Experimental results

[measured] AlN (ceramic, sintered with 5% Y2O3 + 1.0% C, yttrium aluminate second phase): thermal conductivity = 209 W/(m K)
[measured] Cu (technical conductor grade): thermal conductivity = 372 W/(m K)
[measured] Mo (Im-3m, bcc, 293 K): thermal conductivity = 145 W/(m K)
[measured] C (Fd-3m, diamond, type IIa, 100 K): thermal conductivity = 9800 W/(m K)
[measured] Cu (polycrystal, electrolytic tough pitch, 99.9% min, annealed, 298 K): thermal conductivity = 391 W/(m K)
[measured] Hg (polycrystal, solid, 103 K): thermal conductivity = 32 W/(m K)
[measured] Ag (99.9% pure, 83 K): thermal conductivity = 414 W/(m K)
[measured] Cd (99.995%, annealed, 100 K): thermal conductivity = 110 W/(m K)
[measured] SiC (α, in the basal plane): thermal conductivity = 490 W/(m K)
[measured] PbTe (lattice part, extrapolated to zero electrical conductivity): thermal conductivity = 2.2 W/(m K)
[measured] B4C (polycrystal, pyrolytic, annealed at 1000 C, parallel to deposition surface): thermal conductivity = 18 W/(m K)
[measured] CaO (ceramic, dense, fine-grained, typical value, 373 K): thermal conductivity = 15 W/(m K)
[measured] Ho (polycrystal, 273.2 K): thermal conductivity = 16 W/(m K)
[measured] InSb (3e+16 carriers per cm³, n-type, 77 K): thermal conductivity = 110 W/(m K)
[measured] SiC (packaging-grade ceramic, 298 K): thermal conductivity = 270 W/(m K)
[measured] SiC (ceramic, alpha, sintered, 873 K): thermal conductivity = 49 W/(m K)
[measured] BN (film, hexagonal, 3 layers, suspended, exfoliated, in the basal plane, 300 K): thermal conductivity = 602 W/(m K)
[measured] Er3Al5O12 (garnet, 300 K): thermal conductivity = 7.6 W/(m K)
[measured] Ti (300 K): thermal conductivity = 22 W/(m K)
[measured] CoSi (along [210], 293 K): thermal conductivity = 14 W/(m K)
[measured] Au (Fm-3m, fcc): thermal conductivity = 316 W/(m K)
[measured] Bi (373 K): thermal conductivity = 6.7 W/(m K)
[measured] TiO1.04 (373 K): thermal conductivity = 3.6 W/(m K)
[measured] I (293 K): thermal conductivity = 0.4 W/(m K)
[measured] Nb (bcc, 873 K): thermal conductivity = 63 W/(m K)
[measured] Ni (573 K): thermal conductivity = 64 W/(m K)
[measured] TiO2 (n-type, electrically conducting, 1000 K): thermal conductivity = 3.4 W/(m K)
[measured] CoGe1.5Se1.5 (skutterudite, lattice part, 298 K): thermal conductivity = 6 W/(m K)
[measured] C (graphite, artificial graphite, 373 to 993 K): thermal conductivity = 128 W/(m K)
[measured] Al2O3 (R-3c, sapphire, listed for 500 C comparison): thermal conductivity = 11 W/(m K)
[measured] W (373 K): thermal conductivity = 159 W/(m K)
[measured] Ni0.7Al0.2Fe0.1 (298 K): thermal conductivity = 14 W/(m K)